{"formula": "TiN (film, fcc, RF magnetron sputtered)", "source": "lab-measured", "nanoindentation hardness [GPa]": 21}
{"formula": "Sm2SrAl2O7 (film, air plasma sprayed coating, as deposited)", "source": "lab-measured", "nanoindentation hardness [GPa]": 6.1}
{"formula": "Zr3N4 (film, orthorhombic, film on Si substrate)", "source": "lab-measured", "nanoindentation hardness [GPa]": 8.8}
{"formula": "ZnO (P63mc, wurtzite, a-surface)", "source": "lab-measured", "nanoindentation hardness [GPa]": 2}
{"formula": "BeO (10 mN load)", "source": "lab-measured", "nanoindentation hardness [GPa]": 12.8}
{"formula": "Al2O3 (amorphous, film, ALD film on Si substrate)", "source": "lab-measured", "nanoindentation hardness [GPa]": 12}
{"formula": "FeAlCuCrCoMn (film, fcc, magnetron sputtered coating)", "source": "lab-measured", "nanoindentation hardness [GPa]": 17.5}
{"formula": "SiO2 (amorphous, film, wet thermal oxide, 1 um film on Si, 298 K)", "source": "lab-measured", "nanoindentation hardness [GPa]": 9.4}
{"formula": "Ta2O5 (film, reactive magnetron sputtered coating on stainless steel)", "source": "lab-measured", "nanoindentation hardness [GPa]": 5.8}
{"formula": "Ti (film, nanocrystalline (002) sputtered film, 10 nm grains, -2.1 GPa compressive stress)", "source": "lab-measured", "nanoindentation hardness [GPa]": 16.1}
{"formula": "Ta2O5 (film, thin coating, possibly lowered by substrate influence)", "source": "lab-measured", "nanoindentation hardness [GPa]": 8.4}
{"formula": "CdTe (film, epilayer)", "source": "lab-measured", "nanoindentation hardness [GPa]": 1.1}